Laboratory data

C (P63/mmc, graphite) | measured | unit cell a = 2.456 Å, c = 6.74 Å
Cu2CdGeTe4 (tetragonal) | measured | unit cell c = 11.96 Å
Tb2Ni3Al7 (hexagonal) | measured | unit cell a = 17.86 Å, c = 4.015 Å
TbGaO3 (orthorhombic) | measured | unit cell a = 5.307 Å, b = 5.531 Å, c = 7.578 Å
CaMnFe(PO4)2(OH)(H2O)2 (wilhelmvierlingite) | measured | unit cell a = 14.8 Å, b = 18.7 Å, c = 7.31 Å
CeSI (α) | measured | unit cell a = 7.33 Å, b = 14.35 Å, c = 7.05 Å
Rb2KC60 (fcc, sample 2 of 2, same nominal composition) | measured | unit cell a = 14.364 Å
Ga (γ, orthorhombic) | measured | unit cell a = 10.6 Å, b = 13.56 Å, c = 5.19 Å
Au0.809Hg0.191 (Fm-3m, fcc (A1), solid solution limit) | measured | unit cell a = 4.126 Å
K2BaCu(NO2)6 (orthorhombic) | measured | unit cell a = 11.219 Å, b = 10.728 Å, c = 10.685 Å
V2B3 (orthorhombic, Cmcm) | measured | unit cell a = 3.061 Å, b = 18.4 Å, c = 2.984 Å
K2Pt(OH)6 (R-3, Na2Sn(OH)6 type) | measured | unit cell a = 6.42 Å